| compound | melting point [K], measured |
|---|---|
| Ce | 1070 |